[experimental] Mg2CaCl6(H2O)12 (R-3, at 589 nm, tachyhydrite, in the basal plane): refractive index = 1.5
[experimental] Tb3Ga5O12 (at 1060 nm, 300 K): refractive index = 2
[experimental] Cu2SO5 (at 589 nm, dolerophane, least principal value): refractive index = 1.7
[experimental] PbCO3 (at 589 nm, greatest principal value): refractive index = 2.1
[experimental] YAlO3 (at 1000 nm, greatest principal value, 293 K): refractive index = 1.9
[experimental] Fe2(SO4)3(H2O)6 (at 589 nm, lausenite, greatest principal value): refractive index = 1.7
[experimental] Y2O3 (at 600 nm, cubic): refractive index = 2
[experimental] Al2O3 (sapphire, 300 K): refractive index = 1.8
[experimental] LiHF2 (at 589 nm, greatest principal value): refractive index = 1.4
[experimental] Zn2AsO4(OH) (at 589 nm, adamite, mineral): refractive index = 1.7
[experimental] BN (at 589 nm, 3-coordinated, mean over crystal directions): refractive index = 2
[experimental] CaUO2(CO3)2(H2O)5 (at 589 nm, greatest principal value): refractive index = 1.7
[experimental] (UO3)4(H2O)5 (at 589 nm, greatest principal value): refractive index = 1.9
[experimental] Ni (at 400 nm, 298 K): refractive index = 1.6
[experimental] KH2AsO4 (at 589 nm, tetragonal, in the basal plane, 298 K): refractive index = 1.6
[experimental] MgTiO3 (R-3, geikielite, natural mineral, in the basal plane): refractive index = 2.3
[experimental] BaZr(SiO3)3 (at 589 nm, middle principal value): refractive index = 1.7
[experimental] AlCl3(H2O)6 (R-3c, at 589 nm, trigonal, along c): refractive index = 1.5
[experimental] K2SO4 (at 486 nm, middle principal value): refractive index = 1.5
[experimental] Ca2Mg5Si8O22(OH)2 (C2/m, at 589 nm, tremolite, middle principal value): refractive index = 1.6
[experimental] KAuClBr3 (at 589 nm, least principal value): refractive index = 1.9
[experimental] Pt (film, at 650 nm): refractive index = 2.4
[experimental] BN (F-43m, zincblende, wavelength between 540 and 590 nm): refractive index = 2.1
[experimental] Fe2(SO4)3(H2O)9 (at 671 nm, coquimbite, in the basal plane): refractive index = 1.5
[experimental] SiO2 (amorphous, at 1550 nm, approximate, near-infrared telecom region): refractive index = 1.4
[experimental] KOH (at 589 nm, middle principal value): refractive index = 1.5
[experimental] NaCl (at 10000 nm, approximate value, near 1000 cm-1, 298 K): refractive index = 1.5
[experimental] LiIO3 (at 399.6 nm, along c): refractive index = 1.8
[experimental] InAs (at 633 nm): refractive index = 4
[experimental] ZnFe4(PO4)3(OH)5 (at 589 nm, greatest principal value): refractive index = 1.8
[experimental] Fe2O3 (R-3c, at 686 nm, hematite, along c): refractive index = 2.8
[experimental] KH2PO4 (at 400 nm, absolute index, along c, 298 K): refractive index = 1.5